Reported measurements

Q: What superconducting temperature has been measured for Tl0.5Pb0.5Ca2Sr2Cu3O9?
A: 120 K.